Experimental results

When HgMg3 (hP8 (Na3As)) is measured, the superconducting temperature is 0.17 K. Researchers measured B2LuRu (Pnma, oP16 (B2LuRu type)) and found that its superconducting temperature is 9.9 K. When TlBa2Ca2Cu3O9 (Tl-1223, highest reported, nominal oxygen content) is measured, the superconducting temperature is 133 K. Researchers measured Hf21Nb25Ti15V15Zr24 (polycrystal, bcc, annealed at 800 C, zero resistivity) and found that its superconducting temperature is 5.3 K. When Al5Nb34Ti35V5Zr21 (Im-3m, bcc) is measured, the superconducting temperature is 6.5 K. When Nb3Ge (amorphous, film, approximate, sputtered) is measured, the superconducting temperature is 3.3 K. When Cu2Mo6Se8 (hR15 (Mo6PbS8 type)) is measured, the superconducting temperature is 5.9 K. When Ti0.05Nb0.95 (nominal composition) is measured, the superconducting temperature is 9.4 K. When Ge2Y is measured, the superconducting temperature is 3.8 K. Researchers measured NbN (Fm-3m, film, B1, highest-Tc specimen, transition 17.25-15.75 K) and found that its superconducting temperature is 17 K. When BaBi3 is measured, the superconducting temperature is 5.7 K. Researchers measured (Mo0.60Ru0.40)78B22 (amorphous) and found that its superconducting temperature is 4.7 K. Researchers measured Pd2.2S (Pd16S7 type) and found that its superconducting temperature is 1.6 K. Researchers measured Nb3Sn (reacted layer in bronze-processed Nb/Cu-7Sn composite tape, 800 C for 100 h, under matrix prestrain) and found that its superconducting temperature is 17 K. Researchers measured NbN (Fm-3m, film, B1, sputtered film) and found that its superconducting temperature is 16 K. When TaS2 (P63/mmc, 2H, onset) is measured, the superconducting temperature is 0.8 K. Researchers measured Mo75Os25 (Pm-3n, A15) and found that its superconducting temperature is 13 K. Researchers measured Nb0.54Ta0.46 and found that its superconducting temperature is 6.2 K. When BaPb0.65Bi0.35O3 is measured, the superconducting temperature is 13 K. When KGd2Fe4As4O2 (I4/mmm, 12442) is measured, the superconducting temperature is 37 K. When NbN (film, sputtered on sapphire at 775 C, over 200 nm thick) is measured, the superconducting temperature is 16 K. Researchers measured Nb3Ga (Pm-3n, A15) and found that its superconducting temperature is 20 K. When Ir3Th is measured, the superconducting temperature is 4.7 K. When Nb0.765Sn0.235 (Pm-3n, film, A15, onset, compositionally inhomogeneous film with broad transition) is measured, the superconducting temperature is 16 K.